According to lab measurements, HfC (Fm-3m, B1 NaCl, 298 K) has an elastic constant C12 of 114 GPa.